Researchers measured H3PO4 (298 K) and found that its standard entropy is 110.54 J/(mol K).

When Na2UO4 (298 K) is measured, the standard entropy is 166 J/(mol K).

Researchers measured Cu2O (298.15 K) and found that its standard entropy is 93.12 J/(mol K).

When SrMoO4 (tetragonal) is measured, the standard entropy is 141 J/(mol K).

When In2Se3 (α_H (hexagonal), third-law integration of measured heat capacity, 298.15 K) is measured, the standard entropy is 203 J/(mol K).

When UICl3 is measured, the standard entropy is 225.94 J/(mol K).

When Na2SO4 (α, 298 K) is measured, the standard entropy is 149.6 J/(mol K).

Researchers measured CsIO3 (298 K) and found that its standard entropy is 167 J/(mol K).

Researchers measured MnSiO3 (pyroxmangite, 298.15 K) and found that its standard entropy is 99.4 J/(mol K).

When NbCl4 (298 K) is measured, the standard entropy is 184.1 J/(mol K).

When KF(H2O)2 (Pmc21, orthorhombic, 298 K) is measured, the standard entropy is 150.6 J/(mol K).

When BaH2 (298 K) is measured, the standard entropy is 63 J/(mol K).